Laboratory data

In the laboratory, SrCl2 shows a heat of fusion of 16 kJ/mol.
According to lab measurements, CdTe (F-43m, zincblende, given as heat of crystallization) has a heat of fusion of 57 kJ/mol.
According to lab measurements, K (Im-3m, bcc) has a heat of fusion of 2.3 kJ/mol.
According to lab measurements, OsO4 (yellow) has a heat of fusion of 14.28 kJ/mol.
In the laboratory, Ca shows a heat of fusion of 9.3 kJ/mol.
According to lab measurements, Sn (white) has a heat of fusion of 7.1 kJ/mol.
In the laboratory, KF shows a heat of fusion of 29.47 kJ/mol.
In the laboratory, TlNO3 shows a heat of fusion of 10 kJ/mol.
According to lab measurements, Cl2 (solid) has a heat of fusion of 6.45 kJ/mol.
In the laboratory, Ba shows a heat of fusion of 7.119 kJ/mol.
In the laboratory, AlI3 (hexagonal) shows a heat of fusion of 15.9 kJ/mol.
According to lab measurements, PbCl2 (Pnma, C23) has a heat of fusion of 23.6 kJ/mol.